Values from experiment

Si (below interband, above phonon frequencies) was studied experimentally, and its electronic permittivity equals 12.
As measured, Nd3Ga5O12 (garnet) is found to have an electronic permittivity of 3.72.
ZnS (F-43m, zinc blende) was studied experimentally, and its electronic permittivity equals 5.1.
As measured, LiTaO3 (in the basal plane, 300 K) is found to have an electronic permittivity of 4.497.
As measured, SiC (high frequency; cubic and hexagonal gave similar results) is found to have an electronic permittivity of 6.7.
As measured, SnSe (orthorhombic, along a) is found to have an electronic permittivity of 13.
TlBr (cubic) was studied experimentally, and its electronic permittivity equals 5.34.
As measured, EuTe (Fm-3m) is found to have an electronic permittivity of 5.75.